Laboratory data

Q: What cohesive energy has been measured for Sm (enthalpy of atomization)?
A: 207 kJ/mol.

Task: give the experimental result for Li (enthalpy of atomisation at 25 C, 298 K).
Answer: cohesive energy 162 kJ/mol